composition, source, microindentation hardness [kgf/mm²]
"Nb3B4 (Immm, D7b, orthorhombic, 50 g load)", experimental, 2290
"FeAs2 (löllingite, natural mineral, mean value)", experimental, 671
La3Si2, experimental, 525
"MnS (cubic, phase in steel inclusions)", experimental, 170
TaB2, experimental, 2500
CoSi2 (293 K), experimental, 552
"Ni (film, deposited at 260 °C, 298 K)", experimental, 450
ZrGe2, experimental, 680
CaB6 (30 g load), experimental, 2700
"Na2BaTi2(Si2O7)2 (Ima2, batisite)", experimental, 764
"V61Ti14Si25 (Pm-3n, Cr3Si type, solid solution saturated at 800 C)", experimental, 1480
"Fe2B (film, tetragonal, boride diffusion layer grown on the metal)", experimental, 1850